Reported measurements

## ZnHo6Si2S14 (hexagonal)
Experimental results
unit cell: a = 9.73 Å, c = 5.61 Å

## HgBi2S4 (grumiplucite)
Experimental results
unit cell: b = 4.06 Å

## SrC2 (I4/mmm, tetragonal, CaC2 type)
Experimental results
unit cell: a = 4.12 Å, c = 6.75 Å

## Sr(Li0.23Nb0.69Ti0.08)O3 (ceramic, cubic perovskite)
Experimental results
unit cell: a = 4 Å